Values from experiment

formula, source, Vickers hardness [kgf/mm²]
Fe3O4, experimental, 650
"Si3N4 (ceramic, typical structural ceramic, HV0.5)", experimental, 1650
"Bi (natural mineral, 100 g load)", experimental, 18
TiC (298 K), experimental, 3200
"Mg (polycrystal, macrohardness, stir cast, 99.8% purity)", experimental, 44.9
"SiC (ceramic, sintered, typical value, density 3.10 g/cm3)", experimental, 2500
"Cr (film, electroplated coating, 0.3 kgf load)", experimental, 900
"Ti (P63/mmc, alpha (hcp), 99.99% purity, as-received iodide Ti)", experimental, 76
"W (bcc, 273 K)", experimental, 450
Au0.7Pt0.3 (single-phase solid solution), experimental, 150
Fe78B13Si9 (amorphous), experimental, 900
Al2O3 (1373 K), experimental, 300
"NaCl (polycrystal, artificial rock salt, 400 um grains, heavy indenting load)", experimental, 17
"Ni45Cu5Al50 (polycrystal, β, melt-spun ribbon, 50 g load, 298 K)", experimental, 320
NbC (face-centred cubic), experimental, 2400
"W0.16NbMoTa (Im-3m, polycrystal, bcc, laser-deposited, as-built, porous sample, 298 K)", experimental, 476
Pt0.908Ru0.092 (annealed), experimental, 135
"NiS (millerite, perpendicular to elongation)", experimental, 348
"WC ((1-100) face, hexagonal)", experimental, 1080
Mg17Al12 (573 K), experimental, 13
"Si3N4 (ceramic, ceramic of density 3.3 g/cm3)", experimental, 1520
"Pt0.879Ga0.104Pd0.017 (polycrystal, solution treated 1000 C 0.5 h, single phase, 298 K)", experimental, 190
Rh0.9Cu0.1 (microhardness HV0.02), experimental, 373
"Pr (P63/mmc, α, double close-packed hexagonal)", experimental, 37